Measured properties

Experiment gives Zn4Si2O7(OH)2(H2O) (hemimorphite, single observed shear mode, near a-c plane; along = direction cosines, along [-0.995,0.027,0.092], 298 K) a transverse speed of sound of 3299 m/s.
Experiments find that LiGaO2 (mm2, thickness shear, piezoelectrically stiffened, along a) has a transverse speed of sound of 3390 m/s.
Experiment gives Zn (293 K) a transverse speed of sound of 2421 m/s.
Experiments find that SiO2 (quartz, AT-cut, shear mode, along AT-cut normal) has a transverse speed of sound of 3320 m/s.